Laboratory data

Task: give the experimental result for (NH4)2TeO4 (against 125I/Cu, at liquid nitrogen temperature, for Te).
Answer: isomer shift -1.2 mm/s

Task: give the experimental result for SnTe (relative to α-Sn, for Sn).
Answer: isomer shift 1.2 mm/s

Q: What isomer shift has been measured for KFe(SO4)2(H2O)12 (relative to Fe metal, for Fe, 273 K)?
A: 0.36 mm/s.

Task: give the experimental result for Cu2SnS3 (relative to BaSnO3 source, for Sn).
Answer: isomer shift 1.6 mm/s

Q: What isomer shift has been measured for Al2Au (against Pt source at 4.2 K, for Au)?
A: 6 mm/s.

Task: give the experimental result for Yb0.218Ca0.782O (relative to YbAl2, for Yb, 5 K).
Answer: isomer shift -0.14 mm/s

Q: What isomer shift has been measured for Fe2O3 (hematite, against alpha-Fe, for Fe, 298 K)?
A: 0.38 mm/s.

Task: give the experimental result for Ba0.5Dy0.5CoO3 (orthorhombic, high-energy line, 57Co-doped sample as source, against 310 stainless steel, for Fe, 580 K).
Answer: isomer shift 0.2 mm/s

Q: What isomer shift has been measured for Cu2FeSnS4 (stannite, relative to metallic iron, for Fe, 295 K)?
A: 0.57 mm/s.

Q: What isomer shift has been measured for Na0.26Ca0.74Al1.74Si2.26O8 (plagioclase, against metallic iron at 295 K, trace Fe2+ at Ca sites, natural sample, for Fe, 295 K)?
A: 1.1 mm/s.

Task: give the experimental result for SnTe3O8 (against Cu(I) source at 80 K, for Te, 80 K).
Answer: isomer shift 0.69 mm/s

Q: What isomer shift has been measured for AuGa2 (relative to 197Au in Pt source, for Au)?
A: 4.5 mm/s.

Q: What isomer shift has been measured for Fe3O4 (Fd-3m, spinel, relative to iron metal; A site Fe3+, for Fe, 298 K)?
A: 0.29 mm/s.

Task: give the experimental result for Fe9S11 (smythite, relative to metallic Fe, 30.3 T sextet, for Fe, 298 K).
Answer: isomer shift 0.47 mm/s

Task: give the experimental result for ZnFeF5(H2O)7 (Fe3+ in FeF5(OH2) octahedra, relative to metallic iron at RT, for Fe, 76 K).
Answer: isomer shift 0.5 mm/s

Task: give the experimental result for Yb5Fe2B6 (vs alpha-Fe, Fe2 on R 3a site, for Fe, 80 K).
Answer: isomer shift 0.58 mm/s